## Pb (best overall fit to heat capacity data, calorimetric)
Experimental results
Debye temperature: 105 K

## RbF (Fm-3m, rocksalt, zero-temperature value from experimental elastic constants, elastic)
Experimental results
Debye temperature: 222 K

## Bi (0 K)
Experimental results
Debye temperature: 119 K

## Zr0.55Al0.10Ni0.05Cu0.30 (amorphous, cast rod, calorimetric)
Experimental results
Debye temperature: 257 K